| formula | reflectance [%], lab-measured |
|---|---|
| Bi2Te3 (at 546 nm, tellurobismuthite) | 63.4 |
| Se (P3121, at 640 nm, trigonal, R1, minimum of anisotropic section) | 26 |
| V7S8 (P3221, at 589 nm, eliopoulosite, ordinary ray, natural mineral with minor Ni, Fe, Co, Mo, in the basal plane) | 40 |
| Cr (film, at 700 nm, electroplated) | 62 |